Reported measurements

composition, source, refractive index
"Ca3Al2O6 (at 589 nm, 298 K)", experimental, 1.7
"NH4H2PO4 (at 1000 nm, in the basal plane)", experimental, 1.5